Experimental results

According to lab measurements, AgInSnS4 (cubic) has a density of 4.923 g/cm³. In the laboratory, Se (amorphous, vitreous, black) shows a density of 4.28 g/cm³. In the laboratory, Ca3(PO4)2 (R-3m, polycrystal, γ (tuite), natural mineral, X-ray density for ideal composition) shows a density of 3.447 g/cm³. In the laboratory, ZnCr2O4 (spinel) shows a density of 5.3 g/cm³.